- BiVO4 (pucherite, for V-O): bond length (experimental) 1.8 Å
- Co (Fm-3m, fcc, for Co-Co): bond length (experimental) 2.5 Å
- Pr (Im-3m, β, for Pr-Pr, 1094 K): bond length (experimental) 3.6 Å
- Zn4S0.5Se0.5(BO2)6 (powder, boralite (sodalite type), for Zn-O): bond length (experimental) 2 Å
- LuSBr (Pmmn, powder, FeOCl type, mean of 4 Lu-S distances, for Lu-S): bond length (experimental) 2.7 Å
- La14V6CuO36.5 (P-1, linear two-coordinate Cu(I), for Cu-O, 173 K): bond length (experimental) 1.8 Å
- In2O3 (Ia-3, bixbyite, In2 site, longest of three distances, for In-O): bond length (experimental) 2.2 Å
- ZrCl4 (terminal Cl, for Zr-Cl): bond length (experimental) 2.3 Å